Li₄CdSn₂S₇ is a semiconductor. Its energy gap is 2.59 eV. Cs₂Sn₂S₆ has an energy gap of approximately 2.44 eV. Nb₄Sn is metallic, so its energy gap is 0 eV. For SnIn₄S₈, Eg = 2.0 eV.